Reported measurements

By experiment, one obtains for SiC (ceramic, hot isostatically pressed, 293 K) a thermal conductivity of 220 W/(m K). Measurements on GdVO4 (doped with 2% Yb, in the basal plane) yield a thermal conductivity of 7.1 W/(m K). By experiment, one obtains for Os (373 K) a thermal conductivity of 85 W/(m K). By experiment, one obtains for TaZr2.75O8 (ceramic, 1073 K) a thermal conductivity of 1.65 W/(m K).